Measured properties

[experimental] Na (for Tl, 297 to 356 K): activation energy of diffusion = 42.6 kJ/mol
[experimental] Al (self-diffusion, for Al): activation energy of diffusion = 142 kJ/mol
[experimental] RbI (for Kr, 450 to 610 K): activation energy of diffusion = 136 kJ/mol
[experimental] Fe (Im-3m, α, bcc, A2, for Fe, 1067 to 1168 K): activation energy of diffusion = 281.6 kJ/mol
[experimental] Fe0.9236Si0.0764 (for Fe, 1173 to 1373 K): activation energy of diffusion = 228.2 kJ/mol
[experimental] Fe (Im-3m, α, for O): activation energy of diffusion = 97.6 kJ/mol
[experimental] U (polycrystal, γ, for Mn, 1060 to 1212 K): activation energy of diffusion = 58.1 kJ/mol
[experimental] Re (chemical diffusion, dilute solute, for C, 1503 to 2003 K): activation energy of diffusion = 221.9 kJ/mol
[experimental] Zr (polycrystal, for Zr, 1218 to 1518 K): activation energy of diffusion = 145 kJ/mol
[experimental] Nb (for Ti, 1898 to 2348 K): activation energy of diffusion = 370 kJ/mol
[experimental] Au0.495Cd0.505 (for Cd, 713 to 823 K): activation energy of diffusion = 113.5 kJ/mol
[experimental] Si (chemical diffusion, for Li, 1073 to 1623 K): activation energy of diffusion = 63.3 kJ/mol